Values from experiment

According to lab measurements, KAlSi2O6 (I41/a, leucite, tetragonal, approximate) has a unit cell of a = 13.1 Å, c = 13.8 Å.

In the laboratory, Y2InSbO7 (Fd-3m, pyrochlore) shows a unit cell of a = 10.432 Å.